Measured properties

In the laboratory, W (for W) shows a vacancy formation energy of 4 eV.
In the laboratory, Ti (β (bcc)) shows a vacancy formation energy of 1.55 eV.
In the laboratory, Ag (for Ag) shows a vacancy formation energy of 1.09 eV.
According to lab measurements, Al (fcc) has a vacancy formation energy of 0.71 eV.
According to lab measurements, Zn (hexagonal, for Zn) has a vacancy formation energy of 0.53 eV.
According to lab measurements, W has a vacancy formation energy of 3.6 eV.
According to lab measurements, Pt has a vacancy formation energy of 1.54 eV.
In the laboratory, Na shows a vacancy formation energy of 0.39 eV.